Experimental results

Experiment gives NaH3(SeO3)2 (x perpendicular to b' and c', y = b', 193 K) a piezoelectric coefficient d21 of -3 pC/N.